According to lab measurements, Pb(Zr0.53Ti0.47)O3 (film, effective thin-film coefficient e31,f, clamped to stainless steel substrate, approximate) has a piezoelectric coefficient e31 of -4 C/m².